Experimental results

formula, source, gap (negative if inverted) [eV]
HgTe (10 K), lab-measured, -0.283